Reported measurements

According to lab measurements, V3Ga has a superconducting temperature of -256 °C.